Experiments find that InP (Ru-modified photocathode) has a band gap of 1.4 eV.
Experiments find that Te (300 K) has a band gap of 0.3 eV.